Reported measurements

Experiments find that KCl (for Li, 773 to 1003 K) has an activation energy of diffusion of 1.53 eV.
Experiment gives Si (for Si) an activation energy of diffusion of 4.78 eV.
Experiments find that AuZn (β', for Au, 701 to 923 K) has an activation energy of diffusion of 1.435 eV.
Experiment gives Fe (fcc, for Fe) an activation energy of diffusion of 2.8965 eV.
Experiment gives CaF2 (for Ca) an activation energy of diffusion of 4.15 eV.
Experiment gives Si (intrinsic interstitial Cu+ diffusion, low boron doping (1.5e14 cm-3) p-type, for Cu) an activation energy of diffusion of 0.18 eV.
Experiment gives Si (for Tl, 1373 to 1611 K) an activation energy of diffusion of 4.26 eV.
Experiments find that Mg2SiO4 (MgO buffered, uncertainty 1.1 eV, for Si, along [010], 1523 to 1793 K) has an activation energy of diffusion of 5 eV.
Experiment gives Zr2NiH3 (from hydrogen jump rate, for H) an activation energy of diffusion of 0.27 eV.
Experiment gives Si (neutral defect component, equilibrium, for B) an activation energy of diffusion of 3.46 eV.
Experiments find that CdTe (chemical diffusion, for Cd) has an activation energy of diffusion of 1.1 eV.
Experiment gives CdTe (for Cl, 793 to 1073 K) an activation energy of diffusion of 1.6 eV.
Experiments find that Be (P63/mmc, hcp, for Be, in the basal plane) has an activation energy of diffusion of 1.6305 eV.
Experiment gives InAs (for Te) an activation energy of diffusion of 1.28 eV.
Experiments find that Gd2O3 (for O, 1013 to 1273 K) has an activation energy of diffusion of 1.25 eV.
Experiments find that NiO (approximate value, lattice diffusion, for Ni) has an activation energy of diffusion of 2.5 eV.
Experiments find that Cu (Fm-3m, fcc, second term of two-exponential fit, for Cu, 573 to 1334 K) has an activation energy of diffusion of 2.46 eV.
Experiment gives TaN (Fm-3m, film, NaCl type, single-crystal film, for Cu) an activation energy of diffusion of 3.27 eV.
Experiment gives Fe (fcc, for C) an activation energy of diffusion of 1.43 eV.
Experiment gives Sn (tetragonal, self-diffusion, for Sn, in the basal plane) an activation energy of diffusion of 1.01 eV.
Experiment gives TiH1.63 (γ, for H) an activation energy of diffusion of 0.54 eV.
Experiments find that PbTe (p-type, for Sn, 773 to 1073 K) has an activation energy of diffusion of 1.56 eV.
Experiments find that Fe2O3 (for Fe) has an activation energy of diffusion of 4.8568 eV.
Experiments find that NaCl (for Sr, 873 to 1023 K) has an activation energy of diffusion of 1.36 eV.